Reported measurements

## C (graphite, along a, 293 K)
Lab-measured results
resistivity: 36 μΩ cm

## Cu0.706Zn0.294 (polycrystal, annealed 70-30 brass)
Lab-measured results
resistivity: 6.2 μΩ cm

## Li0.9906Mg0.0094 (295 K)
Lab-measured results
resistivity: 11.07 μΩ cm

## Ru (293 K)
Lab-measured results
resistivity: 7.595 μΩ cm

## Na1.9Cu2Se2(Cu2O) (p-type metallic, Na-deficient, 298 K)
Lab-measured results
resistivity: 110 μΩ cm

## Nb (bcc, 293 K)
Lab-measured results
resistivity: 15.2 μΩ cm

## Ag (293 K)
Lab-measured results
resistivity: 1.67 μΩ cm

## PrB6 (293 K)
Lab-measured results
resistivity: 19.5 μΩ cm

## Pu (Im-3m, polycrystal, ε, less pure samples, low-temperature end of phase range)
Lab-measured results
resistivity: 123 μΩ cm

## Ag (polycrystal, conductivity, >99% pure, annealed, 298 K)
Lab-measured results
resistivity: 1.79 μΩ cm

## IrO2 (rutile or MoO2 type, 300 K)
Lab-measured results
resistivity: 50 μΩ cm

## Sm (ideal, residual resistivity subtracted, 250 K)
Lab-measured results
resistivity: 91 μΩ cm

## La (polycrystal, 373.2 K)
Lab-measured results
resistivity: 66 μΩ cm

## Al (fcc, conductivity, 293 K)
Lab-measured results
resistivity: 2.7 μΩ cm

## Nd (defect contribution subtracted, 298 K)
Lab-measured results
resistivity: 59 μΩ cm

## Fe0.717Al0.283 (bcc, 16 wt% Al, 298 K)
Lab-measured results
resistivity: 150 μΩ cm

## Co (99% pure)
Lab-measured results
resistivity: 7 μΩ cm

## Au (fcc)
Lab-measured results
resistivity: 2.42 μΩ cm

## Au0.005Pd0.995 (1 wt% Au, 400 K)
Lab-measured results
resistivity: 14.8 μΩ cm

## V3Ge (Pm-3n, β-W type, 298 K)
Lab-measured results
resistivity: 89 μΩ cm

## Ti (residual resistivity subtracted, 80 K)
Lab-measured results
resistivity: 4.85 μΩ cm

## Ga (along a, 298 K)
Lab-measured results
resistivity: 16.1 μΩ cm

## Fe (77 K)
Lab-measured results
resistivity: 0.66 μΩ cm

## TiC
Lab-measured results
resistivity: 61 μΩ cm

## WSi2 (I4/mmm, tetragonal, MoSi2 type)
Lab-measured results
resistivity: 38.2 μΩ cm

## Cu (273 K)
Lab-measured results
resistivity: 1.534 μΩ cm

## La0.7Sr0.3MnO3 (film, approximate, epitaxial on LaAlO3 (001), 300 K)
Lab-measured results
resistivity: 1000 μΩ cm

## CrSi (293 K)
Lab-measured results
resistivity: 129.5 μΩ cm

## Zn (hexagonal, 293 K)
Lab-measured results
resistivity: 5.9 μΩ cm

## Pd (bulk metal, 293 K)
Lab-measured results
resistivity: 11 μΩ cm

## Rh (ccp, 273 K)
Lab-measured results
resistivity: 4.33 μΩ cm

## Rb3C60 (film, thick film, minimum against alkali doping, 298 K)
Lab-measured results
resistivity: 2800 μΩ cm